- V5Si3: resistivity (lab-measured) 114 μΩ cm
- ErP0.6As0.4 (film, epitaxial film, 298 K): resistivity (lab-measured) 80 μΩ cm
- Pt (cubic, purest metal, from measured resistivity-temperature coefficient product, 273 K): resistivity (lab-measured) 9.8 μΩ cm
- Ta (ideal resistivity, 295 K): resistivity (lab-measured) 13.1 μΩ cm
- Pd (1300 K): resistivity (lab-measured) 38.061 μΩ cm
- TiC (ceramic, 1073 K): resistivity (lab-measured) 120 μΩ cm
- Pt (printed as electrical conductivity, 293 K): resistivity (lab-measured) 9.8 μΩ cm
- Ga (printed as conductivity): resistivity (lab-measured) 14.1 μΩ cm
- Mo (400 K): resistivity (lab-measured) 7.6 μΩ cm
- Sn (β, in the basal plane, 273 K): resistivity (lab-measured) 9.27 μΩ cm
- C24.5ICl1.1 (conductivity, stage 3, in the basal plane, 300 K): resistivity (lab-measured) 2.27 μΩ cm
- Mo3Ge: resistivity (lab-measured) 33.5 μΩ cm